KTa0.5Nb0.5O3 is characterized by a band gap of 3.6 eV.

Bi12GeO20 exhibits a band gap of about 3.25 eV.